Measurements on In (mean free path 1870 nm) yield a superconducting temperature of 3.41 K.

By experiment, one obtains for (Cu0.5C0.5)Ba2Ca2Cu3O9 (P4/mmm, maximum Tc) a superconducting temperature of 118 K.

Measurements on Tl0.30WO3 (hexagonal tungsten bronze, onset) yield a superconducting temperature of 1.58 K.

By experiment, one obtains for YBa2Cu3O6.3 (approximate, oxygen deficiency about 0.7) a superconducting temperature of 28 K.

By experiment, one obtains for TmNi2B2C a superconducting temperature of 10.876 K.

Measurements on Bi3Rh (NiB3 type, orthorhombic) yield a superconducting temperature of 3.2 K.

Measurements on Nb3Sn (film, diffusion layer on niobium formed at 1250 C) yield a superconducting temperature of 18.1 K.

Measurements on DyBa2Cu3O7 (film, MBE film in manganite heterostructure on SrTiO3(110)) yield a superconducting temperature of 80 K.

Measurements on HgBa2CaCu2O6 (film, Hg-1212, approximate, c-axis epitaxial on (100) SrTiO3) yield a superconducting temperature of 120 K.

By experiment, one obtains for NbPS a superconducting temperature of 12 K.

Measurements on Cu0.12Bi2Se3 (Cu-intercalated Bi2Se3) yield a superconducting temperature of 3.8 K.

Measurements on Mo3Ru2 (P42/mnm, D8_b (sigma, FeCr type)) yield a superconducting temperature of 7 K.

By experiment, one obtains for NbN a superconducting temperature of 16.8 K.

Measurements on SrPt2As2 (CaBe2Ge2 type) yield a superconducting temperature of 5 K.

By experiment, one obtains for NbTaTiZrFe a superconducting temperature of 6.87 K.

Measurements on CeIrIn5 yield a superconducting temperature of 0.4 K.